Values from experiment

## KReO4
Experimental results
melting point: 550 °C

## Rb
Experimental results
melting point: 38.3 °C

## Ir3Ta (Pm-3m, L1_2)
Experimental results
melting point: 2450 °C

## Na5Ho9F32
Experimental results
melting point: 1010 °C

## Na2HAsO4(H2O)7
Experimental results
melting point: 57 °C

## Zr5Si3
Experimental results
melting point: 2180 °C

## Pr (β, cubic)
Experimental results
melting point: 935 °C

## Te (metallic)
Experimental results
melting point: 452 °C

## HfC0.94 (cubic)
Experimental results
melting point: 3960 °C

## CaNdAlO4
Experimental results
melting point: 1820 °C

## CsIBr2
Experimental results
melting point: 248 °C

## S (rhombic, to equilibrium liquid mixture)
Experimental results
melting point: 110.4 °C

## Na2WO4
Experimental results
melting point: 695.5 °C

## PBr4F
Experimental results
melting point: 87 °C

## TaC0.99
Experimental results
melting point: 3983 °C

## Lu2O3 (approximate)
Experimental results
melting point: 2500 °C